Measured properties

formula & method & saturation moment per atom [μB] \\
\hline
DyAl2 (Fd-3m, MgCu2-type Laves phase, easy direction, extrapolated to zero field, along [100], 4.2 K) & experiment & 3.3 \\
Co2CrIn (Fm-3m, L2_1, 5 K) & experiment & 0.29 \\
Fe (α) & experiment & 2.2 \\
MnSb (P63/mmc, NiAs type, slight Mn excess) & experiment & 1.8 \\
LiHoF4 (I41/a, scheelite, along c, 0 K) & experiment & 1.2 \\
Cr0.25Ni0.45Fe2.3O4 (Fd-3m, spinel, 10 K) & experiment & 0.39 \\
Fe3O4 (Fd-3m, inverse spinel) & experiment & 0.57 \\
Y4Co3 (amorphous, film, 4.2 K) & experiment & 0.086 \\